composition, source, refractive index
"LiYF4 (at 1060 nm, Nd-doped, along c)", experimental, 1.4704
ZnS (infrared transmission band), experimental, 2.2
"MnSO4(H2O) (at 589 nm, least principal value)", experimental, 1.562
"K2Co(SO4)2(H2O)6 (at 535 nm, monoclinic, least principal value)", experimental, 1.483
"CaV2O6(H2O)4 (at 589 nm, rossite, single listed index)", experimental, 1.77
"CeO2 (film, average over 0.4-5 um)", experimental, 2.2
"CaF2 (at 404.6 nm, synthetic, 308 K)", experimental, 1.4414
"Ca2B6O11(H2O)13 (P21/c, at 589 nm, inyoite, greatest principal value)", experimental, 1.52
"Na3Mg(CO3)2Cl (at 589 nm, northupite)", experimental, 1.5144
"Fe2(SO4)3(H2O)11 (P-1, at 589 nm, quenstedtite, middle principal value)", experimental, 1.566
"NH4H2AsO4 (at 550 nm, in the basal plane)", experimental, 1.58
"ZnTe (F-43m, zincblende)", experimental, 3.1
"CsDy(SO4)2(H2O)4 (P21/c, at 435 nm, least principal value)", experimental, 1.54
NaI (Tl-doped scintillator), experimental, 1.85
"BaTiO3 (tetragonal, point group 4mm, along c, 303 K)", experimental, 2.365
LiF, experimental, 1.394
NaPuF4 (least principal value), experimental, 1.523
Sb2O3 (at 589 nm), experimental, 2.19
TeO2 (in the basal plane), experimental, 2.26
"Fe5(PO4)3(OH)5 (Cmcm, at 589 nm, rockbridgeite, natural crystal, Rockbridge, least principal value)", experimental, 1.873
Na2SO4 (at 589 nm), experimental, 1.48
"ZnS (film, mid-infrared coating material)", experimental, 2.22
KNbO3, experimental, 2.3
"(NH4)2SO4 (at 589 nm, mascagnite, anisotropic crystal)", experimental, 1.523
SrTiO3 (at 3000 nm), experimental, 2.22
"CaFeSiO4 (Pnma, at 589 nm, kirschsteinite, least principal value)", experimental, 1.674
"(H3O)Fe3(SO4)2(OH)6 (R-3m, at 589 nm, hydronium jarosite, along c)", experimental, 1.728
"(NPCl2)3 (Pnma, at 589 nm, greatest principal value, 298 K)", experimental, 1.631
"BeAl2O4 (chrysoberyl, cymophane)", experimental, 1.76
"K2ZrSi6O15 (P-1, at 589 nm, dalyite, least principal value)", experimental, 1.575
"Cu5As4O15(H2O)9 (at 589 nm, lindackerite)", experimental, 1.662
"MgSiO3 (at 589 nm, enstatite, greatest principal value)", experimental, 1.668